TiAl has no gap: it is a metal.

Ca₅Al₂Sb₆ and ZnAl₂S₄ have gaps of 0.5 and 3.42 eV, respectively.

The valence and conduction bands of SrAl₁₂O₁₉ are separated by about 7.6 eV.